Experimental results

CuAl6(PO4)4(OH)8(H2O)4 (at 589 nm, turquoise, single listed index of anisotropic mineral) by measurement -> refractive index 1.62
NaAl(SiO3)2 (at 589 nm, jadeite, greatest principal value) by measurement -> refractive index 1.68
BaSO4 (Pnma, at 589 nm, baryte, least principal value, 843 K) by measurement -> refractive index 1.6252
CaF2 (Fm-3m, at 894.4 nm, fluorite, synthetic crystal, 297 K) by measurement -> refractive index 1.4297